{"formula": "(NH4)3ScF6 (298 K)", "source": "experimental", "standard entropy [J/(mol K)]": 318}
{"formula": "Al4C3 (298 K)", "source": "experimental", "standard entropy [J/(mol K)]": 89}
{"formula": "TaN (298 K)", "source": "experimental", "standard entropy [J/(mol K)]": 43}
{"formula": "HgS (red, 298 K)", "source": "experimental", "standard entropy [J/(mol K)]": 82}
{"formula": "Fe7Si8O22(OH)2 (grunerite, 298 K)", "source": "experimental", "standard entropy [J/(mol K)]": 715}
{"formula": "CoAs (298 K)", "source": "experimental", "standard entropy [J/(mol K)]": 64}
{"formula": "GeBi6Te10 (298 K)", "source": "experimental", "standard entropy [J/(mol K)]": 866}
{"formula": "Zn(OH)2 (rhombic, 298 K)", "source": "experimental", "standard entropy [J/(mol K)]": 77}
{"formula": "GeSe (298 K)", "source": "experimental", "standard entropy [J/(mol K)]": 78}
{"formula": "Ag8Tl2Te5 (298 K)", "source": "experimental", "standard entropy [J/(mol K)]": 830}
{"formula": "(CaSO4)2(H2O) (trigonal)", "source": "experimental", "standard entropy [J/(mol K)]": 261}
{"formula": "TiN (cubic, 298 K)", "source": "experimental", "standard entropy [J/(mol K)]": 30}